When KBr (293 K) is measured, the density is 2.75 g/cm³. When CaSO4 (anhydrous) is measured, the density is 2.96 g/cm³. Researchers measured CaSO4(H2O)2 (C2/c, gypsum, 298 K) and found that its density is 2.305 g/cm³. When GeO2 (P42/mnm, argutite (rutile structure)) is measured, the density is 6.24 g/cm³. Researchers measured PtI3 (298 K) and found that its density is 7.41 g/cm³. When ZnO (zincite, specific gravity of mineral) is measured, the density is 5.68 g/cm³. Researchers measured KNO3 (niter, specific gravity) and found that its density is 2.1 g/cm³. Researchers measured HfAl3 and found that its density is 6.31 g/cm³. Researchers measured As (yellow) and found that its density is 2.01 g/cm³. When Mn2TaO3 (P6/mmm, powder, hexagonal, X-ray density) is measured, the density is 6.41 g/cm³. Researchers measured Na3Mg(PO4)(CO3) (P21/m, bradleyite, calculated from X-ray cell) and found that its density is 2.723 g/cm³. Researchers measured FeSi and found that its density is 6.17 g/cm³. When NH4MgPO4(H2O)6 (Pmn21, struvite) is measured, the density is 1.711 g/cm³. Researchers measured Cr (bcc, calculated from X-ray data) and found that its density is 7.22 g/cm³. When Na0.5K0.5Cl (directly measured bulk density, includes Schottky defects) is measured, the density is 2.0368 g/cm³. Researchers measured CrCl3 and found that its density is 2.8 g/cm³. When Li2PtF6 (P21/c, Na2SnF6 type) is measured, the density is 5.41 g/cm³. When Ag2Te (cubic (I), 1098 K) is measured, the density is 7.702 g/cm³. When NaCaB5O7(OH)4(H2O)3 (P21/c, probertite, measured specific gravity) is measured, the density is 2.14 g/cm³. Researchers measured Ca2Al1.5Mn1.5(SiO4)3OH (piemontite) and found that its density is 3.49 g/cm³. Researchers measured CuAl4(AsO4)2(OH)8(H2O)4 (polycrystal, ceruleite, massive, compact, clay-like natural mineral) and found that its density is 2.803 g/cm³. When Bi2S3 (bismuthinite) is measured, the density is 7 g/cm³. Researchers measured S (293 K) and found that its density is 2 g/cm³. When MgCO3 (R-3c, magnesite) is measured, the density is 3.05 g/cm³. Researchers measured Ca4Nb6Si5O24(OH)10(H2O)5 (mongolite, tetragonal, calculated from cell) and found that its density is 3.51 g/cm³. Researchers measured Zr4Al3 and found that its density is 5.372 g/cm³. When Mg3Al3N5 (hexagonal) is measured, the density is 3.05 g/cm³. Researchers measured Al2O3 (γ (spinel)) and found that its density is 3.66 g/cm³. Researchers measured SrSO4 (celestite, given as specific gravity) and found that its density is 3.9 g/cm³. When FeCr2S4 (Fd-3m, daubreeite, spinel type, 298 K) is measured, the density is 3.866 g/cm³. Researchers measured Ge (300 K) and found that its density is 5.3267 g/cm³. Researchers measured Ba2TiO4 and found that its density is 5.3 g/cm³.